Experimental results

Experiments find that NiSi (Pnma, B31 (MnP type)) has a density of 5.86 g/cm³.
Experiments find that Rb4Ag4Sn2(P2Se6)3 (monoclinic, calculated from X-ray cell, 148 K) has a density of 4.639 g/cm³.
Experiment gives CoAsS (cobaltite, natural mineral, specific gravity) a density of 6.33 g/cm³.
Experiments find that Al (polycrystal, 99.992% pure, wrought) has a density of 2.7 g/cm³.